composition, source, extinction coefficient
GaAs (at 269.5 nm), lab-measured, 3.2
"Au (at 546.1 nm, clean surface)", lab-measured, 2.4
"FeSi2 (film, at 400 nm, defect CsCl, metallic phase, epitaxial on Si)", lab-measured, 2.3
I2 (at 398.2 nm), lab-measured, 1.5